{"formula": "YBa2Cu3O7 (ceramic, Y-123, onset, coprecipitation synthesis)", "source": "measured", "superconducting temperature [K]": 90.6}
{"formula": "K2RbC60", "source": "measured", "superconducting temperature [K]": 22.5}